Reported measurements

As measured, ThO2 (ceramic, 6.95% porosity) is found to have a shear modulus of 83.58 GPa.

As measured, B (fiber) is found to have a shear modulus of 165.3 GPa.

As measured, W (polycrystal, 298 K) is found to have a shear modulus of 157 GPa.

As measured, Co (polycrystal, 99.6% purity, 473 K) is found to have a shear modulus of 76.5 GPa.

Mg (hcp) was studied experimentally, and its shear modulus equals 17.6 GPa.

As measured, MgO (Fm-3m, rock salt, 293 K) is found to have a shear modulus of 130 GPa.

As measured, KCl (Fm-3m, rock salt, Hill average of single-crystal elastic constants, 298 K) is found to have a shear modulus of 9.46 GPa.

As measured, Mo (polycrystal, sintered, not fully dense (9.71 g/cm3)) is found to have a shear modulus of 110 GPa.

(BiS)1.2(TiS2)2 (polycrystal, G1, interlayer shear, from VT1 and density, textured polycrystal, in the basal plane) was studied experimentally, and its shear modulus equals 8.3 GPa.

Y1.82Th0.09O2.91 (ceramic, single-phase Y2O3 + 9 mol% ThO2, under 1% porosity, 973 K) was studied experimentally, and its shear modulus equals 61.62 GPa.

As measured, RbCl (Fm-3m, rock salt, Hill average of single-crystal elastic constants, 300 K) is found to have a shear modulus of 7.69 GPa.

As measured, CdTe (single-crystal shear modulus equal to (C11-C12)/2, not polycrystal average, 300 K) is found to have a shear modulus of 8.3 GPa.

Pb (minimum over crystal directions) was studied experimentally, and its shear modulus equals 4.8 GPa.

Mg (P63/mmc, polycrystal, hcp) was studied experimentally, and its shear modulus equals 16.48 GPa.

As measured, W is found to have a shear modulus of 151.4 GPa.

As measured, Sn (tetragonal) is found to have a shear modulus of 18.4 GPa.

Zr (polycrystal) was studied experimentally, and its shear modulus equals 34 GPa.

Mg2SiO4 (Fd-3m, ringwoodite, anhydrous) was studied experimentally, and its shear modulus equals 119 GPa.

As measured, ZrO2 (polycrystal, monoclinic, 1273 K) is found to have a shear modulus of 66.1 GPa.

As measured, Gd (hcp) is found to have a shear modulus of 21.6 GPa.

Mg2SiO4 (Fd-3m, spinel, isotropic aggregate (VRH), 298 K) was studied experimentally, and its shear modulus equals 119 GPa.

As measured, Al (approximate value) is found to have a shear modulus of 24 GPa.

As measured, ThO2 (ceramic, porosity 1.7%, density 9530 kg/m3, 1073 K) is found to have a shear modulus of 79.44 GPa.

Fe3O4 (Fd-3m, magnetite, inverse spinel, VRH average from single-crystal constants) was studied experimentally, and its shear modulus equals 60.3 GPa.